Measured properties

composition, source, density [g/cm³]
"Fe (initial density of shock-wave sample, 298 K)", measured, 7.85
"CaF2 (cubic, Eu-doped scintillator)", measured, 3.18
InI3, measured, 4.72
Nd, measured, 7.02